Researchers measured Al2O3 (ceramic, sintered) and found that its Poisson's ratio is 0.21.

When MnF2 (P42/mnm, rutile, Hill average from single-crystal elastic constants, 298 K) is measured, the Poisson's ratio is 0.346.

When Ge2S3 (amorphous, glass) is measured, the Poisson's ratio is 0.244.

Researchers measured NbC (cubic, 2223 K) and found that its Poisson's ratio is 0.25.

When Si (from Voigt-averaged single-crystal constants) is measured, the Poisson's ratio is 0.218.

Researchers measured TiC (film) and found that its Poisson's ratio is 0.17.

When Au is measured, the Poisson's ratio is 0.43.

When Ni (fcc) is measured, the Poisson's ratio is 0.3.

When Au (approximate) is measured, the Poisson's ratio is 0.42.

Researchers measured Eu (Im-3m, bcc) and found that its Poisson's ratio is 0.152.

Researchers measured Ru (polycrystal, hexagonal, derived from measured elastic moduli) and found that its Poisson's ratio is 0.23.

Researchers measured Si3N4 (ceramic, hot-pressed with Y2O3 sintering aid, 298 K) and found that its Poisson's ratio is 0.27.

When MoSi2 (I4/mmm, MoSi2 type (C11b)) is measured, the Poisson's ratio is 0.165.

When Al2O3 (ceramic, 99.6% pure, 3.88 g/cm3) is measured, the Poisson's ratio is 0.2.

Researchers measured TiB2 (ceramic, hot pressed, 98.9% TiB2, 1% void fraction) and found that its Poisson's ratio is 0.1144.

When TiC is measured, the Poisson's ratio is 0.186.